{"formula": "Fe0.259Ni0.741 (for Ni, 1173 to 1473 K)", "source": "measured", "diffusion prefactor D0 [cm²/s]": 0.072}
{"formula": "La (for Au, 980 to 1070 K)", "source": "measured", "diffusion prefactor D0 [cm²/s]": 0.022}